## Fe0.942Si0.058 (saturation induction, grain-oriented, 3 wt% Si)
Lab-measured results
saturation magnetisation: 2 T